[experimental] YC2 (298 K): formation enthalpy = -91 kJ/mol
[experimental] Na2CO3(H2O)10 (monoclinic, 298 K): formation enthalpy = -4083 kJ/mol
[experimental] KClO4: formation enthalpy = -435 kJ/mol
[experimental] ReGe2: formation enthalpy = -8.37 kJ/mol
[experimental] KCuCl3 (298.15 K): formation enthalpy = -667 kJ/mol
[experimental] Mg5Hg3 (298 K): formation enthalpy = -217 kJ/mol
[experimental] SiC (β, 298 K): formation enthalpy = -66.88 kJ/mol
[experimental] Ag2SO4 (298 K): formation enthalpy = -715.9 kJ/mol
[experimental] LaMg (ζ): formation enthalpy = -18 kJ/mol
[experimental] AgBr (298 K): formation enthalpy = -99.51 kJ/mol
[experimental] GeO2 (amorphous): formation enthalpy = -540 kJ/mol
[experimental] V2O4 (alpha, 298 K): formation enthalpy = -1427.2 kJ/mol
[experimental] KF (298 K): formation enthalpy = -567.7 kJ/mol
[experimental] SnS2 (298 K): formation enthalpy = -153.55 kJ/mol
[experimental] TiO: formation enthalpy = -520 kJ/mol
[experimental] N2H5ClO4 (solid, 298 K): formation enthalpy = -178 kJ/mol